{"formula": "Fe (field opposite to magnetization, for Fe)", "source": "experimental", "hyperfine field [kOe]": 333}
{"formula": "Fe7S8 (pyrrhotite, third of three iron sites, for Fe)", "source": "experimental", "hyperfine field [kOe]": 225}
{"formula": "Co0.30Pd0.70 (at 57Fe probe nuclei, for Fe, 80 K)", "source": "experimental", "hyperfine field [kOe]": 305}
{"formula": "(Pd0.5Ag0.5)0.99Fe0.01 (average value, spin-glass state, for Fe, 1.6 K)", "source": "experimental", "hyperfine field [kOe]": 270}